Values from experiment

- SrSO4 (celestite, 298 K): elastic constant C23 (lab-measured) 62 GPa
- (NH4)2BeF4 (260 K): elastic constant C23 (lab-measured) 12 GPa
- Al2SiO5 (sillimanite): elastic constant C23 (lab-measured) 158.6 GPa
- U (orthorhombic, 293 K): elastic constant C23 (lab-measured) 107.64 GPa
- KNO3 (293 K): elastic constant C23 (lab-measured) 9.2 GPa
- MgSiO3 (enstatite (orthorhombic)): elastic constant C23 (lab-measured) 53 GPa
- CaSO4 (anhydrite, 298 K): elastic constant C23 (lab-measured) 32 GPa
- BaSO4 (baryte): elastic constant C23 (lab-measured) 29.8 GPa
- Na2Al2Si3O10(H2O)2 (natrolite): elastic constant C23 (lab-measured) 29.7 GPa
- Ga (orthorhombic, adiabatic, 273 K): elastic constant C23 (lab-measured) 42 GPa
- SrSO4 (celestite, 298 K): elastic constant C23 (lab-measured) 61.9 GPa
- NH4LiSO4 (II, 305.15 K): elastic constant C23 (lab-measured) 22.8 GPa
- CaFeSi2O6 (hedenbergite, 298 K): elastic constant C23 (lab-measured) 86 GPa
- Na0.396K0.005Mg0.537Ca0.550Fe0.072Cr0.022Ti0.007Mn0.001Al0.433Si1.971O6 (omphacite, hydrous, ~710 ppm water, 298 K): elastic constant C23 (lab-measured) 66 GPa
- Mg0.84Fe0.16SiO3 (orthorhombic (bronzite)): elastic constant C23 (lab-measured) 50 GPa
- (NH4)2BeF4 (190 K): elastic constant C23 (lab-measured) 11.2 GPa